Reported measurements

| composition | elastic constant C11 [GPa], measured |
|---|---|
| RbCl (Fm-3m, rock-salt) | 36.5 |
| Ni3Al (Pm-3m, L1_2, 298 K) | 223 |
| Ti (hexagonal, adiabatic, 298 K) | 162 |
| Cu0.926Al0.074 (α, adiabatic, 298 K) | 165 |